{"formula": "Mg (P63/mmc, hcp, in the basal plane, 293 K)", "source": "experimental", "resistivity [μΩ cm]": 4.55}
{"formula": "Fe0.562Ni0.438", "source": "experimental", "resistivity [μΩ cm]": 45}
{"formula": "Ag0.597Pd0.403 (60 wt% Ag, 350 K)", "source": "experimental", "resistivity [μΩ cm]": 21.6}
{"formula": "Au0.829Pd0.171 (90 wt% Au, 273 K)", "source": "experimental", "resistivity [μΩ cm]": 8.01}
{"formula": "Ta (273 K)", "source": "experimental", "resistivity [μΩ cm]": 12.15}
{"formula": "Co (99.95% Co, 298 K)", "source": "experimental", "resistivity [μΩ cm]": 6.3}
{"formula": "W (film, sputtered film, high-purity target)", "source": "experimental", "resistivity [μΩ cm]": 10}
{"formula": "Cr3C2 (printed as conductivity)", "source": "experimental", "resistivity [μΩ cm]": 75.2}